The bandgap is 1.08 eV for Ru2Si3 (orthorhombic), 0.13 eV for ReSi2, 0 eV for MnSi, 3.8 eV for CsYSiS4, 5.4 eV for Zn2SiO4 and 0 eV for Lu2Fe3Si5.